Reported measurements

compound, source, melting point [°C]
Rb2V5F17 (incongruent), measured, 996
"Fe2MoSi2 (T1, incongruent)", measured, 1440
"Cu2HgSnS4 (tetragonal, congruent)", measured, 845
"CaF2 (cubic, Eu-doped scintillator)", measured, 1418
Fe3P, measured, 1155
NaGaCl4, measured, 169
"PbTe (altaite, congruent)", measured, 924
Ga, measured, 30.1
ZrB2 (hexagonal), measured, 3250
Cr2(SO4)3(H2O)18, measured, 80
BaSiO3, measured, 1600
"NbN (Fm-3m, cubic B1)", measured, 2330
TaB2, measured, 3100
LaSn (incongruent (peritectic decomposition)), measured, 1295
CrO2F2, measured, 30.5
Fe2O3, measured, 1548
Pt0.912Pd0.088 (liquidus temperature), measured, 1765
LiAlSiO4 (β eucryptite), measured, 1400
CaBi3 (incongruent (peritectic)), measured, 507
LiH3(SeO3)2, measured, 110
Mg3Sb2, measured, 1230
LiNbO3 (R3c), measured, 1255
MoSi2, measured, 2000
Li2Al2Si2O8, measured, 1398
TiB2 (congruent), measured, 3225
"Al2(WO4)3 (Pbcn, orthorhombic)", measured, 1254
YLiF4 (Nd-doped laser crystal), measured, 819
ScI3, measured, 953
Na4MnCl6 (incongruent), measured, 458
"Ag1.75InSb5.75Se11 (monoclinic, congruent, approximate)", measured, 581
CeO2 (cubic), measured, 2480
"Na2Ca2Si3O9 (trigonal, congruent)", measured, 1284